Researchers measured NpSn3 (maximum of resistivity curve, 175 K) and found that its resistivity is 125 μΩ cm.
When Zr (polycrystal, 500 K) is measured, the resistivity is 76.5 μΩ cm.